Reported measurements

[experimental] SiC (at 10000 nm, in the basal plane): extinction coefficient = 0.034
[experimental] Al (at 200 nm, 298 K): extinction coefficient = 2.3
[experimental] PbS (at 589 nm, galena): extinction coefficient = 1.7
[experimental] ZnSe (film, at 500 nm): extinction coefficient = 0.0034
[experimental] GaAs (at 206.6 nm): extinction coefficient = 2.5